Reported measurements

- CdTe (F-43m, zincblende, 300 K): linear thermal expansion coefficient (measured) 5.5 10⁻⁶/K
- V2AlC (211 MAX phase, along c): linear thermal expansion coefficient (measured) 10 10⁻⁶/K
- CrB2 (P6/mmm, AlB2 type): linear thermal expansion coefficient (measured) 11.1 10⁻⁶/K
- ZrN0.86 (93 to 300 K): linear thermal expansion coefficient (measured) 4.19 10⁻⁶/K
- NaF (Fm-3m, NaCl type): linear thermal expansion coefficient (measured) 36 10⁻⁶/K
- ZrSiO4 (I41/amd, zircon, in the basal plane): linear thermal expansion coefficient (measured) 3.66 10⁻⁶/K
- Pt (cold worked): linear thermal expansion coefficient (measured) 8.82 10⁻⁶/K
- CaMoO4 (I41/a, powder, scheelite, along a, 298 to 1273 K): linear thermal expansion coefficient (measured) 13.5 10⁻⁶/K
- AlN (ceramic, sintered): linear thermal expansion coefficient (measured) 5 10⁻⁶/K
- ZnO (hexagonal, along a): linear thermal expansion coefficient (measured) 6.5 10⁻⁶/K
- GaN (P63mc, wurtzite, along c, 300 K): linear thermal expansion coefficient (measured) 3.34 10⁻⁶/K
- ThO2 (mean from room temperature to between 1205 and 1580 C): linear thermal expansion coefficient (measured) 9.54 10⁻⁶/K
- Ag (Fm-3m, fcc, 298 to 333 K): linear thermal expansion coefficient (measured) 18.3 10⁻⁶/K
- Te (helical chain, along c, 300 K): linear thermal expansion coefficient (measured) -2.3 10⁻⁶/K
- Al (approximate, 293 K): linear thermal expansion coefficient (measured) 23 10⁻⁶/K
- Gd (close packed hexagonal, 298 to 1273 K): linear thermal expansion coefficient (measured) 9.95 10⁻⁶/K